composition & method & effective paramagnetic moment [μB] \\
\hline
PrCu2In (Fm-3m, L2_1 (Heusler), for Pr) & experiment & 3.53 \\
Bi1.6Fe0.42Ti2O7 (Fd-3m, pyrochlore, oxygen-deficient, O7-δ; moment at the stated temperature, for Fe, 293 K) & experiment & 5.13 \\
TmCuAl (Fe2P type, for Tm) & experiment & 7.6 \\
CoO (Curie-Weiss fit above 400 K, for Co) & experiment & 5.25 \\
Mn1.77Sn (P63/mmc, Ni2In type, for Mn) & experiment & 3.4 \\
ErNiSi (Pnma, TiNiSi type, for Er) & experiment & 9.53 \\
K3Mo(CN)8 (uncorrected for diamagnetism, for Mo) & experiment & 1.66 \\
Fe3C (cementite, for Fe) & experiment & 3.89 \\
CuSO4(H2O)5 (for Cu) & experiment & 1.91 \\
UIn3 (Curie-Weiss law approximately obeyed above 200 K, for U) & experiment & 3.6 \\
ErCo4B (for Co) & experiment & 2.42 \\
UO2Cl (for U) & experiment & 1.86 \\
MgV2O4 (Fd-3m, cubic, for V) & experiment & 3.43 \\
GdAg2In (Fm-3m, L2_1 (Heusler), for Gd) & experiment & 8.1 \\
K3CoF6 (for Co) & experiment & 5.3 \\
Nd(NO3)3 (for Nd, 83 to 373 K) & experiment & 3.72 \\
Cs2CoCl4 (for Co, 80 K) & experiment & 4.48 \\
Nd (for Nd) & experiment & 3.7 \\
DyCo2Si2 (for Dy) & experiment & 10.5 \\
FeO (for Fe) & experiment & 5.33 \\
La0.79Ca0.21MnO3 (ceramic, Curie-Weiss fit 350-400 K, enhanced by magnetic polarons, for Mn) & experiment & 5.78 \\
Co2GeO4 (Fd-3m, spinel, for Co) & experiment & 4.7 \\
CrTe (P63/mmc, NiAs type, for Cr) & experiment & 4 \\
KOsF6 (for Os, 300 K) & experiment & 3.34 \\